Experimental results

compound & method & effective paramagnetic moment [μB] \\
\hline
NdAlO3 (powder, Curie-Weiss fit below 325 K, for Nd) & experiment & 3.58 \\
KCr(SO4)2(H2O)12 (for Cr) & experiment & 3.9 \\
Cr(NH3)6I3 (for Cr, 300 K) & experiment & 3.8 \\
DyRh4B4 (high-temperature Curie-Weiss fit, for Dy) & experiment & 10.55 \\
PrAg2In (Fm-3m, L2_1 (Heusler), for Pr) & experiment & 3.63 \\
Cr0.983Co0.017 (Curie-Weiss fit after subtracting Cr matrix susceptibility, for Co, 304 to 425 K) & experiment & 3.6 \\
Mn(NH3)2(CN)2 (for Mn, 90 K) & experiment & 6.32 \\
MoCl4 (β, for Mo) & experiment & 2.42 \\